{"formula": "Sn19In5As20.2I8 (clathrate-I)", "source": "measured", "unit cell": "a = 11.197 Å"}
{"formula": "Nb2SC0.4 (MAX phase)", "source": "measured", "unit cell": "a = 3.27 Å, c = 11.4 Å"}
{"formula": "KCuCl3 (monoclinic)", "source": "measured", "unit cell": "a = 4.031 Å, b = 13.788 Å, c = 8.732 Å"}
{"formula": "LaRh4Sb9Sn3 (Im-3, filled skutterudite)", "source": "measured", "unit cell": "a = 9.272 Å"}
{"formula": "In2Se3 (α (rhombohedral), hexagonal axes)", "source": "measured", "unit cell": "a = 4.025 Å, c = 28.762 Å"}
{"formula": "CoPt (P4/mmm, L1_0, 973 K)", "source": "measured", "unit cell": "a = 3.8 Å, c = 3.7 Å"}
{"formula": "Zr0.9Ce0.1O2 (monoclinic, hydrothermally treated at 1400 C)", "source": "measured", "unit cell": "a = 5.188 Å, b = 5.23 Å, c = 5.364 Å"}
{"formula": "UCo (I213)", "source": "measured", "unit cell": "a = 6.358 Å"}
{"formula": "BaZnO2 (P3121, hexagonal, distorted low-quartz type)", "source": "measured", "unit cell": "a = 5.927 Å"}
{"formula": "Mg10Si3O14(OH)4 (superhydrous phase B, 300 K)", "source": "measured", "unit cell": "b = 13.995 Å"}
{"formula": "ZnRh2O4 (Fd-3m, spinel)", "source": "measured", "unit cell": "a = 8.54 Å"}
{"formula": "PbTe (Fm-3m, cubic NaCl type, 300 K)", "source": "measured", "unit cell": "a = 6.45 Å"}
{"formula": "LiNi0.5Mn0.5O2 (LiFeO2 type)", "source": "measured", "unit cell": "a = 4.137 Å"}
{"formula": "Ca2ZnSi2O7 (hardystonite)", "source": "measured", "unit cell": "a = 7.83 Å, c = 4.99 Å"}
{"formula": "Ti3In (P63/mmc, D0_19 (Ni3Sn type), 298 K)", "source": "measured", "unit cell": "a = 5.92 Å"}
{"formula": "Fe16N2 (α'' tetragonal)", "source": "measured", "unit cell": "a = 5.72 Å, c = 6.29 Å"}
{"formula": "Ni5O10H9 (4Ni(OH)2·NiOOH, hexagonal)", "source": "measured", "unit cell": "a = 3.071 Å, c = 23.2 Å"}
{"formula": "Ca (P63/mmc, β, hcp)", "source": "measured", "unit cell": "a = 3.94 Å, c = 6.46 Å"}
{"formula": "CsI (Pm-3m, CsCl type (B2), 298 K)", "source": "measured", "unit cell": "a = 4.56 Å"}
{"formula": "Cr0.62Pt0.38 (Pm-3m, ordered Cu3Au type, Cr3Pt phase at 62 at.% Cr)", "source": "measured", "unit cell": "a = 3.775 Å"}
{"formula": "Ge3N4 (P63/m, β)", "source": "measured", "unit cell": "a = 8.038 Å, c = 3.074 Å"}
{"formula": "NaAl(AsO4)F (durangite, monoclinic, first of two samples)", "source": "measured", "unit cell": "a = 6.574 Å, b = 8.505 Å, c = 7.019 Å"}
{"formula": "Ba(Cd0.5U0.5)O3 (orthorhombic perovskite)", "source": "measured", "unit cell": "a = 6.13 Å, b = 8.64 Å, c = 6.07 Å"}
{"formula": "BaHgSnSe4 (orthorhombic)", "source": "measured", "unit cell": "a = 22.441 Å, b = 22.76 Å, c = 13.579 Å"}